Measured properties

SiO2 (amorphous, fused silica, at 25 GHz, 773 K) was studied experimentally, and its static permittivity equals 3.8.

As measured, LiNbO3 (mechanically clamped (constant strain), along c) is found to have a static permittivity of 29.

As measured, Ca(Sm0.5Nb0.5)O3 (ceramic, perovskite, microwave frequency) is found to have a static permittivity of 25.

As measured, MnWO4 (along c) is found to have a static permittivity of 16.

As measured, Mg2TiO4 (Fd-3m, ceramic, spinel, microwave frequency) is found to have a static permittivity of 15.

Na0.8Ca0.2Al1.2Si2.8O8 (ceramic, microwave frequency) was studied experimentally, and its static permittivity equals 6.

NaBr (table mostly at 300 K) was studied experimentally, and its static permittivity equals 6.4.

As measured, Ta2O5 (amorphous, film, at 100 kHz, annealed at 500 C, on Pt-coated Si, 298 K) is found to have a static permittivity of 29.

As measured, Al2O3 (R-3c, sapphire, 10^4 to 9x10^9 Hz, along c, 973 K) is found to have a static permittivity of 13.

As measured, K3Li2Nb5O15 (tetragonal tungsten bronze, along c, 298 K) is found to have a static permittivity of 100.

As measured, YErBaCuO5 (ceramic, microwave frequency) is found to have a static permittivity of 13.

As measured, SiO2 (amorphous, fused silica, at 1 MHz, 302 K) is found to have a static permittivity of 3.9.

RbCl was studied experimentally, and its static permittivity equals 5.

As measured, SiC (4H, at 100 kHz to 1 MHz, in the basal plane, 298 K) is found to have a static permittivity of 9.8.

As measured, Ba3.9La9.4Ti18O54 (ceramic, microwave frequency, sintered without hot pressing) is found to have a static permittivity of 96.

As measured, Cu2S (chalcocite, real part at 0.915 GHz, lossy mineral sample, 373 K) is found to have a static permittivity of 18.